{"formula": "W (film, for H2, 298 K)", "source": "experimental", "heat of adsorption [kcal/mol]": 45}
{"formula": "Ta (film, for H2, 298 K)", "source": "experimental", "heat of adsorption [kcal/mol]": 45}
{"formula": "ZnCr2O4 (spinel, initial heat, fast chemisorption, for O2)", "source": "experimental", "heat of adsorption [kcal/mol]": 43}
{"formula": "Cr2O3 (chemisorption, low coverage, surface pre-oxidized in oxygen, for CO2, 298 K)", "source": "experimental", "heat of adsorption [kcal/mol]": 18}